Experimental results

[lab-measured] Ga0.5In0.5P (composition x about 0.5, with GaAs, Ga0.5In0.5P's edge is higher): size of the conduction band offset = 80 meV